Ca0.9La0.1PbO3 (powder, GdFeO3 type) by measurement -> unit cell a = 5.694 Å, b = 5.906 Å, c = 8.191 Å
AlAs (F-43m, sphalerite, 300 K) by measurement -> unit cell a = 5.668 Å
Cd2Hg (I4/mmm, MoSi2 type) by measurement -> unit cell a = 3.965 Å, c = 8.607 Å
TiNi3 (P63/mmc, DO24) by measurement -> unit cell a = 5.11 Å, c = 8.33 Å
SiO2 (Fd-3, dodecasil-3C) by measurement -> unit cell a = 19.402 Å
Gd2S3 (I-43d, γ, Th3P4-defect structure) by measurement -> unit cell a = 8.385 Å
UHg3 (P63/mmc, D0_19) by measurement -> unit cell a = 6.654 Å, c = 4.888 Å
Sm(NO3)3(H2O)6 by measurement -> unit cell a = 6.747 Å, b = 9.156 Å, c = 11.673 Å
LaF3 (P-3c1, tysonite type) by measurement -> unit cell a = 7.185 Å
TiC (polycrystal, not irradiated) by measurement -> unit cell a = 4.318 Å
LuOsB2 (orthorhombic LuRuB2 type) by measurement -> unit cell a = 5.809 Å, b = 5.231 Å, c = 6.318 Å
Rb6HgSe4 (hexagonal) by measurement -> unit cell a = 10.72 Å
NH4V(SO4)2(H2O)12 (cubic alum, 285 K) by measurement -> unit cell a = 12.355 Å
OsSi2 (β) by measurement -> unit cell a = 10.15 Å, b = 8.117 Å, c = 8.223 Å
CrCoSi (Co2Si type) by measurement -> unit cell a = 5.9 Å, b = 3.7 Å, c = 6.75 Å
C (R-3m, rhombohedral graphite) by measurement -> unit cell a = 2.461 Å, c = 10.072 Å